The band gap of Ba2Mo15Se19 is 0 eV, as it is metallic.

TmMo6S8 is metallic, so its band gap is 0 eV.